Reported measurements

## CdTe (cubic, 300 K)
Experimental results
density: 5.87 g/cm³

## As4O6 (specific gravity 60/60 F, 289 K)
Experimental results
density: 3.865 g/cm³

## YB61.75 (Fm-3c)
Experimental results
density: 2.5678 g/cm³

## CaMoO4 (powellite)
Experimental results
density: 4.34 g/cm³